formula, source, electron mobility [cm²/(V s)]
"InP (3e+07 carriers per cm³, semi-insulating, Fe-doped, 300 K)", measured, 2400
BaO, measured, 3